Values from experiment

compound	unit cell (measured)
Pb (298 K)	a = 4.942 Å
Ba10(MnO4)6Cl2 (P63/m, apatite)	a = 10.459 Å, c = 7.762 Å
PbGaBO4 (sillimanite group)	a = 8.249 Å, b = 6.994 Å, c = 5.893 Å
CsLa2(NH2)7	a = 10.414 Å, b = 15.161 Å, c = 13.709 Å